Experimental results

compound & method & heat of fusion [kcal/mol] \\
\hline
Li2BeF4 & experiment & 10.6 \\
SnI2 & experiment & 4.5 \\
FClO2 (solid) & experiment & 1.44 \\
Ti & experiment & 3.8 \\
TaCl5 & experiment & 8.2 \\
H2SO4(H2O) & experiment & 4.45 \\
Tl (I) & experiment & 1.03 \\
KCl & experiment & 6.41 \\
GaAs (F-43m, zincblende) & experiment & 23.2 \\
Co & experiment & 3.85 \\
SO3 (β) & experiment & 2.9 \\
B2O3 & experiment & 5.75 \\
Eu & experiment & 2.2 \\
Nd & experiment & 1.7 \\
Pb & experiment & 1.158 \\
Br2 (solid) & experiment & 2.6 \\